Values from experiment

According to lab measurements, SnO2 (P42/mnm, at 589 nm, cassiterite, greatest principal value) has a refractive index of 2.1.